Reported measurements

Measurements on TiN yield a unit cell of a = 4.24 Å.
Measurements on Al0.31Ga0.69N (film, barrier layer on GaN) yield a unit cell of c = 5.121 Å.
By experiment, one obtains for Si3N4 (P31c, alpha) a unit cell of a = 7.766 Å, c = 5.6 Å.
Measurements on Sn (α) yield a unit cell of a = 6.48 Å.
Measurements on TiB2 (P6/mmm, AlB2 type) yield a unit cell of a = 3.03 Å.
Measurements on VSi2 (hexagonal) yield a unit cell of a = 4.6 Å, c = 6.4 Å.
Measurements on PuBe13 (Fm-3c, NaZn13 type, Pu-rich) yield a unit cell of a = 10.278 Å.
Measurements on PdZn (P4/mmm, L1_0) yield a unit cell of a = 4.14 Å.